| composition | formation enthalpy [kcal/mol], lab-measured |
|---|---|
| Ca(OH)2 | -236.1 |
| V4O7 (298 K) | -631 |
| ZnO (298 K) | -84 |
| Sb2(SO4)3 (298 K) | -575.3 |
| Na2Mn(SO4)2 (298 K) | -585.5 |
| MnI2 (298 K) | -59 |
| ZnBr2 | -76 |
| KVO4 (298 K) | -273.9 |
| KBrO3 (298 K) | -86.1 |
| Na4SiO4 (crystalline, from the elements, 298 K) | -507.25 |
| HAuCl4(H2O)4 (298 K) | -356.9 |
| NaCN(H2O)0.5 (298 K) | -56.35 |
| YCl3 (298 K) | -239.16 |
| ScBr3 (298 K) | -170 |
| U3O8 (α, orthorhombic) | -853.5 |
| ZnSO4(H2O) (298 K) | -311.07 |
| UAl4 (298 K) | -31 |
| Pr2O3 (cubic, 298 K) | -432.5 |
| KIO3 (298 K) | -119.5 |
| BaO2(H2O) (298 K) | -223.5 |
| CrOCl | -139 |
| AlI3(NH3)6 (298 K) | -312.9 |
| MnBr2 (298 K) | -91 |
| LiBH4 (298 K) | -44.6 |
| ThSi (298 K) | -30.6 |
| Hg(CN)2 (298 K) | 62.5 |
| H6Si2O7 (298 K) | -638 |
| KBr | -95.31 |
| AgF (Fm-3m, NaCl type, 298 K) | -48.5 |
| SrH2 (298.15 K) | -43.1 |
| OsO4 (298 K) | -94.1 |
| GdSn3 (Pm-3m, AuCu3 type) | -49.65 |